Experimental results

[lab-measured] YBa2Cu3O7 (ceramic, midpoint of resistive transition, oxygen content 6.96-7.0): superconducting temperature = 92 K
[lab-measured] Ag0.2Sn0.2Pb0.2Bi0.2In0.2Te (Fm-3m, NaCl type): superconducting temperature = 2.4 K
[lab-measured] Pd0.1Zr0.9 (A3): superconducting temperature = 7.5 K
[lab-measured] V79Sn21 (Pm-3n, A15, composition approximate): superconducting temperature = 3.8 K
[lab-measured] Y1.2Mo6Se8 (R-3, Chevrel): superconducting temperature = 6.2 K
[lab-measured] Ba(Fe0.56Ru0.44)2As2 (122-type): superconducting temperature = 22 K
[lab-measured] Nb55Rh45 (amorphous, onset, metallic glass): superconducting temperature = 4.75 K
[lab-measured] Nb3Sn (Pm-3n, film, A15, as-grown, undamaged): superconducting temperature = 18.1 K
[lab-measured] Nb3Ge (A15): superconducting temperature = 23.2 K
[lab-measured] NaFe2As2 (I4/mmm, ThCr2Si2 type, metastable): superconducting temperature = 25 K
[lab-measured] AsNb3: superconducting temperature = 0.3 K
[lab-measured] BaFe2(As0.62P0.38)2: superconducting temperature = 28 K
[lab-measured] Nb0.6724H0.3276 (α-bcc, cooled from 800 C): superconducting temperature = 7.28 K
[lab-measured] B0.3Ru0.7 (D10_2): superconducting temperature = 2.58 K
[lab-measured] La1.85Sr0.15CuO4 (T phase, diamagnetic onset): superconducting temperature = 38.3 K
[lab-measured] CuY (Pm-3m, B2 (CsCl type)): superconducting temperature = 0.33 K
[lab-measured] Pb2Sr2Tb0.5Ca0.5Cu3O8 (polycrystal, onset): superconducting temperature = 71 K
[lab-measured] Ga (II', metastable, after pressure of at least 35 kbar was removed): superconducting temperature = 7.5 K
[lab-measured] Nb3Al (Im-3m, bcc (A2), metastable, rapidly quenched): superconducting temperature = 3.1 K
[lab-measured] Nb3Ge (Pm-3n, film, A15, as-grown, undamaged): superconducting temperature = 22 K
[lab-measured] V4HfZr (Fd-3m, C15): superconducting temperature = 10 K
[lab-measured] Tl2Ba2Ca2Cu3O10 (I4/mmm, Tl2223): superconducting temperature = 120 K
[lab-measured] YBa2Cu3O6.7 (plateau value): superconducting temperature = 60 K
[lab-measured] Nb3Zr (alloy, 3Nb-Zr): superconducting temperature = 11 K